Experimental results

AlSb by measurement -> Debye temperature 292 K
Ba8Ge43 (clathrate) by measurement -> Debye temperature 299 K
CdSnP2 (I-42d, chalcopyrite) by measurement -> Debye temperature 264 K
Ga (α, orthorhombic, 298 K) by measurement -> Debye temperature 240 K
Nb0.2Re0.8 (I-43m, α-Mn type, 0 K) by measurement -> Debye temperature 316 K
KCl (bulk value) by measurement -> Debye temperature 231 K
YBa2Cu3O7 by measurement -> Debye temperature 440 K
Sr (resistivity) by measurement -> Debye temperature 100 K
AlSb (F-43m, sphalerite, calculated from elastic data, elastic, 0 K) by measurement -> Debye temperature 292 K
V (Im-3m, bcc, purity above 99.99%, calorimetric) by measurement -> Debye temperature 382 K
As2O3 (Debye fit near T = 0.3 theta, calorimetric) by measurement -> Debye temperature 140 K
In (for T near half the Debye temperature, calorimetric) by measurement -> Debye temperature 140 K
Al (calorimetric) by measurement -> Debye temperature 410 K
Ge (Fd-3m, diamond, matched to low-temperature limit of heat capacity, calorimetric) by measurement -> Debye temperature 370 K
Hf (α (hcp)) by measurement -> Debye temperature 252 K
MgB2 (effective value from 300 K specific heat, calorimetric, 300 K) by measurement -> Debye temperature 920 K
Sn (white, low-temperature limit, calorimetric) by measurement -> Debye temperature 199 K
Fe2SiO4 (Fd-3m, spinel, from heat capacity at 350-700 K, calorimetric) by measurement -> Debye temperature 781 K
Al (fitted where Cv is about half the Dulong-Petit value, calorimetric) by measurement -> Debye temperature 394 K
In (I4/mmm, face-centred tetragonal, 0 K) by measurement -> Debye temperature 108.8 K
Mn (Debye fit where cv is half the Dulong-Petit value, calorimetric) by measurement -> Debye temperature 400 K
CdTe by measurement -> Debye temperature 162 K
ErBa2Cu3O6.9 (ceramic, 123, elastic, 80 K) by measurement -> Debye temperature 375 K
Ag (from Debye function at the stated temperature, calorimetric, 103.14 K) by measurement -> Debye temperature 220 K